Experiment gives Bi2Te3 an electron affinity of 5.2 eV.
Experiments find that CdS (hexagonal) has an electron affinity of 4.5 eV.
Experiment gives ZnO ((0001) face, sputtered and annealed, extrapolated to time zero after annealing) an electron affinity of 3.7 eV.
Experiments find that Si has an electron affinity of 4.029 eV.
Experiment gives Na2KSb (cubic, p-type photocathode) an electron affinity of 1 eV.
Experiments find that SrBi2Ta2O9 (film) has an electron affinity of 3.4 eV.
Experiment gives ZnSnP2 (I-42d, chalcopyrite) an electron affinity of 4.25 eV.
Experiment gives AlSb (revised for more recent band gap values) an electron affinity of 3.64 eV.